Tl₄SnSe₄ is a semiconductor with a bandgap of about 1.5 eV. The conduction band of (TaSe₄)₂I lies around 0.26 eV above its valence band.